Measured properties

composition	refractive index (measured)
Mg(OH)2 (P-3m1, at 589 nm, brucite, along c)	1.58
Ca4Si2O6(OH)2(CO3) (at 589 nm, fukalite, greatest principal value)	1.62
H2O (ice, average index)	1.3
AgNO3 (at 589 nm, greatest principal value, 298 K)	1.788
SrTiO3 (average index, visible)	2.49
SrCO3 (greatest principal value)	1.7
BaF2 (at 587 nm)	1.47
CaZn2(AsO4)2(H2O) (C2/c, at 589 nm, prosperite, middle principal value)	1.748
Sb2O4 (Pna21, at 589 nm, cervantite, least principal value)	2
Fe3(PO4)2(H2O)8 (at 589 nm, vivianite, least principal value)	1.598
SnTe (at 1000 nm, 298 K)	6.5
CaHPO4(H2O)2 (at 589 nm, brushite, greatest principal value)	1.5576
NaCl (at 10000 nm)	1.49
Ca2Mg5Si8O22(OH)2 (C2/m, at 589 nm, tremolite, least principal value)	1.6
Na2Al2Si3O10(H2O)2 (at 671 nm, natrolite, least principal value)	1.4758
ZnS (polycrystal, approximate, over main infrared transmission range)	2.22